Researchers measured Pt0.8Ir0.2 and found that its density is 22 g/cm³.
When MnCO3 (trigonal) is measured, the density is 3.7 g/cm³.
Researchers measured Ag6GeS4Cl2 (orthorhombic, calculated from X-ray cell) and found that its density is 5.5 g/cm³.
Researchers measured Ge8Sb2Te11 (amorphous, experimental) and found that its density is 5.5 g/cm³.